Experimental results

In the laboratory, BaCo2Si2O7 (Co site 2 or 1 (assignment ambiguous), ordered state, for Co) shows a hyperfine field of 10 T.
In the laboratory, K2IrBr6 (for Ir, 4.2 K) shows a hyperfine field of 40 T.
In the laboratory, YBa2(Cu0.984Fe0.016)3O6 (Cu(1) site, local field perpendicular to c, for Cu, 4.2 K) shows a hyperfine field of 0.16 T.
According to lab measurements, Fe3O4 (magnetite, sextet 2, natural mineral in eulysite, for Fe, 298 K) has a hyperfine field of 45 T.
In the laboratory, FeOOH (goethite, Fe3+ sextet, pure goethite, for Fe, 298 K) shows a hyperfine field of 38 T.
According to lab measurements, YCo11.8Fe0.2B6 (18h site, h3 subspectrum, for Fe, 4.2 K) has a hyperfine field of 16 T.
In the laboratory, Bi0.8Pb0.2FeO2.9 (R3c, ceramic, rhombohedrally distorted perovskite, majority sextet (88%), Fe3+, for Fe, 298 K) shows a hyperfine field of 50 T.
According to lab measurements, Fe3Al (Fe site with 0 Al nearest neighbours, ordered alloy, low temperature, for Fe) has a hyperfine field of 32 T.
In the laboratory, YCo3FeB (6i2 site, for Fe, 78 K) shows a hyperfine field of 16 T.
According to lab measurements, BaCr3Fe9O19 (P63/mmc, magnetoplumbite, 12k site, for Fe, 298 K) has a hyperfine field of 40 T.
According to lab measurements, HoCo12B6 (18h site, 57Fe-doped, for Fe, 4.2 K) has a hyperfine field of 16 T.
According to lab measurements, Fe3Si (Fm-3m, DO3, second of two Fe sites, for Fe) has a hyperfine field of 20 T.
According to lab measurements, Fe3Si (DO3, high-field Fe site, for Fe, 298 K) has a hyperfine field of 30 T.
In the laboratory, YCo2Fe2B (6i2 site, for Fe, 78 K) shows a hyperfine field of 18 T.
In the laboratory, Fe2O3 (γ, unresolved tetrahedral and octahedral sites, well crystallized, for Fe, 298 K) shows a hyperfine field of 50 T.
In the laboratory, Er (P63/mmc, hcp, extrapolated to 0 K, for Er, 0 K) shows a hyperfine field of 775 T.
In the laboratory, EuPd (for Eu, 4.2 K) shows a hyperfine field of 16 T.
In the laboratory, SrFe12O19 (4f1 site, for Fe, 298 K) shows a hyperfine field of 50 T.
According to lab measurements, FeOOH (Pnma, goethite (α), well crystallized, for Fe, 298 K) has a hyperfine field of 38 T.
According to lab measurements, SrFe12O19 (2b site, for Fe, 298 K) has a hyperfine field of 42 T.
According to lab measurements, BaFe10Mn2O19 (powder, hexaferrite, 4f2 site, for Fe, 300 K) has a hyperfine field of 50 T.
In the laboratory, Gd2Fe14B (4c site, for Fe, 4.2 K) shows a hyperfine field of 30 T.
In the laboratory, Gd2Fe14B (4e site, for Fe, 298 K) shows a hyperfine field of 28 T.
According to lab measurements, Fe0.83Ga0.17 (Im-3m, polycrystal, A2, mean field, for Fe, 298 K) has a hyperfine field of 31 T.